Reported measurements

- GaSe (P63/mmc, hexagonal, in the basal plane): hole mass (experimental) 0.8 m_e
- Ge (averaged over directions, heavy holes, 4 K): hole mass (experimental) 0.3 m_e
- TlSe (density-of-states): hole mass (experimental) 0.6 m_e
- Cu2GeSe3: hole mass (experimental) 0.4 m_e
- GaSb (F-43m, zinc blende, heavy holes): hole mass (experimental) 0.29 m_e
- C (diamond, heavy holes, 300 K): hole mass (experimental) 1.1 m_e
- AlSb (mean value): hole mass (experimental) 0.4 m_e
- GaAs (mean effective mass): hole mass (experimental) 0.48 m_e
- Si (light holes, 300 K): hole mass (experimental) 0.153 m_e
- GaSe (in the basal plane): hole mass (experimental) 0.8 m_e
- InP: hole mass (experimental) 0.5 m_e
- PbSe (L valleys, transverse, 298 K): hole mass (experimental) 0.047 m_e
- ZnTe (F-43m, zincblende, light holes): hole mass (experimental) 0.16 m_e
- Ga0.47In0.53As (lattice matched to InP, light holes): hole mass (experimental) 0.051 m_e
- Ga0.47In0.53As (zincblende, heavy holes): hole mass (experimental) 0.465 m_e
- Pb0.83Sn0.17Te (Fm-3m, rock-salt, longitudinal): hole mass (experimental) 0.16 m_e
- ZnSe (cubic (Td), light holes): hole mass (experimental) 0.15 m_e
- Cu2Se (approximate, 300 K): hole mass (experimental) 0.5 m_e
- GaSb (F-43m, zincblende, averaged over directions, light holes): hole mass (experimental) 0.043 m_e
- PbS (Fm-3m, NaCl-type, density-of-states): hole mass (experimental) 0.084 m_e
- Ge (Fd-3m, diamond, split-off): hole mass (experimental) 0.084 m_e
- GaAs (F-43m, zincblende, along [100], heavy holes): hole mass (experimental) 0.35 m_e
- SiC (wurtzite, six-layer hexagonal cell): hole mass (experimental) 1 m_e
- SiC (P63mc, 4H, uppermost valence band, along c): hole mass (experimental) 1.75 m_e
- SiC (P63mc, 4H, along c, 298 K): hole mass (experimental) 1.75 m_e
- CuCl (F-43m, zincblende): hole mass (experimental) 2 m_e
- InSb (F-43m, zincblende, heavy holes): hole mass (experimental) 0.5 m_e
- GaAs (F-43m, zincblende, density-of-states, 300 K): hole mass (experimental) 0.524 m_e
- HgTe: hole mass (experimental) 0.42 m_e
- Si (Fd-3m, diamond, density-of-states, 4 K): hole mass (experimental) 0.591 m_e
- InAs (listed for [100], light holes, 20 K): hole mass (experimental) 0.026 m_e
- ZnTe (heavy holes): hole mass (experimental) 0.63 m_e